{"formula": "La0.95Sr0.05Ga0.9Mg0.1O2.925 (R3c, R3c trigonal, from log(sigma T) vs 1/T, normal to pseudocubic [001], oxygen content nominal (3-delta), for O)", "source": "lab-measured", "activation energy of ionic conduction [eV]": 0.82}
{"formula": "Ce0.91Sm0.09O1.955 (Fm-3m, ceramic, fluorite, for O)", "source": "lab-measured", "activation energy of ionic conduction [eV]": 0.8}
{"formula": "Ca0.15Zr0.85O1.85 (ceramic, high temperature, near 2000 C, neutral atmosphere, for O)", "source": "lab-measured", "activation energy of ionic conduction [eV]": 1.26}
{"formula": "Al2O3 (R-3c, α, extrinsic, for Al)", "source": "lab-measured", "activation energy of ionic conduction [eV]": 2.47}